Reported measurements

Experiments find that EuAl2 (Fd-3m, Cu2Mg type) has a unit cell of a = 8.12 Å.
Experiment gives Sc2.28Mn0.72B6 (298 K) a unit cell of a = 8.78 Å, b = 11.06 Å, c = 3.37 Å.
Experiment gives Co1.73Ge (P63/mmc, NiAs type) a unit cell of a = 3.92 Å, c = 5 Å.
Experiment gives Cu1.44In2.77Ga0.76S6 (P-3m1, CIGS6, Zn3In2S6 type) a unit cell of a = 3.85 Å, c = 18.7 Å.